Laboratory data

According to lab measurements, Ge (amorphous, film, sputtered at 425 K substrate temperature, may contain microvoids) has a density of 4.9 g/cm³. In the laboratory, NaClO4 (298 K) shows a density of 2.52 g/cm³. In the laboratory, PbBiO2Cl (Cmcm, perite) shows a density of 8.24 g/cm³. According to lab measurements, Ba0.667Cs0.667Ga2Ti6O16 (ceramic, hollandite, X-ray density, nominal composition) has a density of 4.745 g/cm³. According to lab measurements, BaB2O4 (β) has a density of 3.84 g/cm³. According to lab measurements, PH4Br (288 K) has a density of 2.292 g/cm³. In the laboratory, FeAl (ordered bcc) shows a density of 5.6 g/cm³. According to lab measurements, CuCl2 (anhydrous) has a density of 3.386 g/cm³. In the laboratory, CrCl3(H2O)6 ([Cr(H2O)4Cl2]Cl·2H2O) shows a density of 1.836 g/cm³. In the laboratory, Pb5Cl(AsO4)3 (mimetite, artificial crystals) shows a density of 7.12 g/cm³. In the laboratory, KAlSi3O8 (microcline, specific gravity, amazonite variety) shows a density of 2.56 g/cm³. In the laboratory, RbInSnSe4 (polycrystal, monoclinic, calculated from X-ray cell) shows a density of 4.589 g/cm³. According to lab measurements, SiO2 (amorphous, lechatelierite, natural silica glass) has a density of 2.2 g/cm³. According to lab measurements, Ca3Al2Si3O12 (Ia-3d, grossular garnet, natural mineral) has a density of 3.63 g/cm³. According to lab measurements, BaTi0.98Ce0.02O3 (powder, cubic, X-ray density) has a density of 6.056 g/cm³. According to lab measurements, ZrAl has a density of 5.022 g/cm³.